Laboratory data

[measured] Al2SiO5 (Pnnm, at 589 nm, andalusite, average of mineral's range, middle principal value): refractive index = 1.6
[measured] ZnS (at 1400 nm, cubic): refractive index = 2.3
[measured] (NH4)2SO4: refractive index = 1.5
[measured] CuGaSe2 (at 810 nm): refractive index = 3
[measured] BiVO4 (at 671 nm, pucherite, middle principal value): refractive index = 2.5
[measured] Na2Ca2(Al2Si3O10)3(H2O)8 (at 589 nm, mesolite, approximate, least principal value): refractive index = 1.5
[measured] Fe2(MoO4)3(H2O)8 (at 589 nm, ferrimolybdite, least principal value): refractive index = 1.8
[measured] As2S3 (amorphous, at 1550 nm): refractive index = 2.5
[measured] K2Cr2O7 (at 589 nm, least principal value): refractive index = 1.7
[measured] CaMg(SiO3)2 (at 589 nm, diopside, single value for anisotropic crystal): refractive index = 1.7
[measured] Pb5(PO4)3Cl (at 589 nm, pyromorphite, single listed value): refractive index = 2.1
[measured] ZnGeAs2 (at 11500 nm, along c, 300 K): refractive index = 3.6